Fe (Im-3m, α, paramagnetic, for Ni, 1083 to 1173 K) was studied experimentally, and its activation energy of diffusion equals 234 kJ/mol.